{"formula": "C (Fd-3m, diamond, acceptor, natural type IIb, [B] below 5e16 cm-3, for B)", "source": "measured", "defect level above the valence band [eV]": 0.38}
{"formula": "Ge (triple acceptor, second level, substitutional, for Cu)", "source": "measured", "defect level above the valence band [eV]": 0.32}
{"formula": "GaAs (F-43m, zincblende, acceptor, for Cu)", "source": "measured", "defect level above the valence band [eV]": 0.14}
{"formula": "Ge (for Hg)", "source": "measured", "defect level above the valence band [eV]": 0.083}
{"formula": "Ge (acceptor, thermal ionisation energy, for In)", "source": "measured", "defect level above the valence band [eV]": 0.011}
{"formula": "CdTe (Fe2+ level, lattice relaxation included in analysis, for Fe)", "source": "measured", "defect level above the valence band [eV]": 0.35}
{"formula": "SiC (film, 6H, deep acceptor, boron-related D centre, by DLTS, epitaxial layers, for B)", "source": "measured", "defect level above the valence band [eV]": 0.58}
{"formula": "GaN (P63mc, wurtzite, acceptor, for Mg)", "source": "measured", "defect level above the valence band [eV]": 0.25}
{"formula": "CdTe (acceptor, Cl on Te site, for Cd vacancy-Cl complex)", "source": "measured", "defect level above the valence band [eV]": 0.12}
{"formula": "Si (donor, tentatively assigned to FeV2 configuration, for divacancy-iron complex)", "source": "measured", "defect level above the valence band [eV]": 0.25}
{"formula": "Si (for interstitial boron-substitutional carbon pair)", "source": "measured", "defect level above the valence band [eV]": 0.29}
{"formula": "Si (bistable pair, second configuration, for Cu-Au pair)", "source": "measured", "defect level above the valence band [eV]": 0.42}
{"formula": "GaP (isoelectronic hole trap, Bi on P site, for Bi)", "source": "measured", "defect level above the valence band [eV]": 0.038}
{"formula": "GaN (film, Mg-related deep level, p-type, for Mg)", "source": "measured", "defect level above the valence band [eV]": 0.34}
{"formula": "SiC (R3m, 15R, acceptor, one of several inequivalent sites, for Al)", "source": "measured", "defect level above the valence band [eV]": 0.22}
{"formula": "Si (hole trap, irradiated and annealed, for Fe-divacancy complex)", "source": "measured", "defect level above the valence band [eV]": 0.29}
{"formula": "InSb (F-43m, acceptor, for Fe)", "source": "measured", "defect level above the valence band [eV]": 0.013}
{"formula": "GaP (acceptor, main iron level, for Fe, 300 K)", "source": "measured", "defect level above the valence band [eV]": 0.7}
{"formula": "Ge (acceptor, singly charged state, for Mn)", "source": "measured", "defect level above the valence band [eV]": 0.16}
{"formula": "GaP (F-43m, zincblende, acceptor, for Si)", "source": "measured", "defect level above the valence band [eV]": 0.2}
{"formula": "GaAs (doubly charged copper (Cu2-) level, for Cu)", "source": "measured", "defect level above the valence band [eV]": 0.45}
{"formula": "GaAs (acceptor, complex center, for Ge complex)", "source": "measured", "defect level above the valence band [eV]": 0.08}
{"formula": "GaAs (double acceptor, first ionization, for Cu)", "source": "measured", "defect level above the valence band [eV]": 0.15}
{"formula": "Si (donor, substitutional, activation energy, for Pd)", "source": "measured", "defect level above the valence band [eV]": 0.3}